Measured properties

formula & method & temperature slope of the gap [meV/K] \\
\hline
CdS (linear relation, 0 to 1000 K) & experiment & -0.52 \\
InP (F-43m, sphalerite, above 100 K, optical absorption) & experiment & -0.29 \\
CuGaS2 (I-42d, A transition, above 110 K, modulated phase-shift-difference) & experiment & -0.1 \\
Sb2Te3 (R-3m, trigonal) & experiment & -0.1 \\
PbSe (direct gap, linear region above about 75 K) & experiment & 0.51 \\
SiC (6H, optical absorption, 300 to 700 K) & experiment & -0.33 \\
AlAs (direct gap at Γ, not the fundamental gap) & experiment & -0.51 \\
InSb & experiment & -0.28 \\
NaH3(SeO3)2 (β, ferroelectric phase, just below -79 C, optical absorption edge) & experiment & -0.42 \\
AlSb (300 K) & experiment & -0.41 \\
GaSb (F-43m, zincblende, direct gap, 300 K) & experiment & -0.37 \\
NaNO2 (from absorption edge, same in ferroelectric and paraelectric regions, optical absorption edge) & experiment & -0.73 \\
AgGaGe5Se12 (100 to 300 K) & experiment & -0.95 \\
GaN (P63mc, film, wurtzite, exciton energies, linear region above 200 K, on sapphire (0001), photoreflectance, 200 to 300 K) & experiment & -0.37 \\
Si (linear region near 300 K) & experiment & -0.24 \\
CdSe (wurtzite) & experiment & -0.46 \\